TiN (polycrystal, 298 K) by measurement -> shear modulus 210 GPa
Nb by measurement -> shear modulus 37 GPa
SiC (sample density 3.128 g/cm3, 298 K) by measurement -> shear modulus 168 GPa
Bi (slowly cooled) by measurement -> shear modulus 12 GPa
Sn (bc tetragonal) by measurement -> shear modulus 19 GPa
GaAs (polycrystal, 298 K) by measurement -> shear modulus 47 GPa
Ni80P20 (amorphous, 293 K) by measurement -> shear modulus 37 GPa
Pb (low-temperature limit) by measurement -> shear modulus 11 GPa